Reported measurements

Measurements on CuFe2O4 (spinel, A-site, for Fe, 298 K) yield a hyperfine field of 48 T.
By experiment, one obtains for GdCo3FeB (6i1 site, for Fe, 298 K) a hyperfine field of 13 T.
By experiment, one obtains for Fe65Si35 (powder, bcc, mean of distribution, mechanically alloyed 100 h, nanocrystalline, for Fe, 298 K) a hyperfine field of 17 T.
Measurements on BaSmCuFeO5 (powder, double perovskite, Fe3+ dominant component, approximate, for Fe, 300 K) yield a hyperfine field of 30 T.
Measurements on BaFe10.5Mn1.5O19 (powder, hexaferrite, 4f2 site, for Fe, 300 K) yield a hyperfine field of 50 T.
Measurements on Fe (at dilute implanted 175Hf impurity in Fe host, unannealed, 0.1 T applied field, for Hf, 0.008 K) yield a hyperfine field of 74 T.
By experiment, one obtains for YFe2 (for Y, 4.2 K) a hyperfine field of 22 T.
Measurements on EuFe2As2 (for Fe, 4.2 K) yield a hyperfine field of 8.5 T.
By experiment, one obtains for GdCo3.9Fe0.1B (2c site, for Fe, 298 K) a hyperfine field of 11 T.
Measurements on Mn (α, low temperature, for Mn) yield a hyperfine field of 9 T.
By experiment, one obtains for Fe2.977O4 (powder, magnetite, tetrahedral Fe3+ site, cation-deficient, for Fe, 623 K) a hyperfine field of 39 T.
By experiment, one obtains for Y3Fe5O12 (Ia-3d, garnet, d site, for Fe, 298 K) a hyperfine field of 39 T.